NaGd3GeS7 (hexagonal, calculated from X-ray cell) | measured | density 5.379 g/cm³
BeAl2O4 (chrysoberyl, specific gravity) | measured | density 3.71 g/cm³
Pu (β, body-centered monoclinic, phase stable about 115-200 C) | measured | density 17.7 g/cm³
NH4Br (solid, cubic, 320 K) | measured | density 2.4256 g/cm³
C (cubic, 298 K) | measured | density 3.512 g/cm³
Ba3(B3O6)2 (R3c, β, calculated from X-ray cell) | measured | density 3.85 g/cm³
LiI(H2O)3 | measured | density 2.38 g/cm³
Si3N4 (α, whisker) | measured | density 3.18 g/cm³